Measured properties

In the laboratory, CuAlS2 shows a band gap of 3.49 eV.
According to lab measurements, GaN (film, direct, grown on AlN-buffered sapphire) has a band gap of 3.39 eV.
In the laboratory, SiC (8H, indirect) shows a band gap of 2.8 eV.
In the laboratory, In0.5Ga0.5As shows a band gap of 0.74 eV.
According to lab measurements, SiC (F-43m, 3C, indirect, 300 K) has a band gap of 2.3 eV.
In the laboratory, CdS (film, direct, solution grown film, optical absorption) shows a band gap of 2.44 eV.
According to lab measurements, Cu5LuSe4 (hexagonal, conductivity) has a band gap of 1.0 eV.
According to lab measurements, BeO has a band gap of 10.6 eV.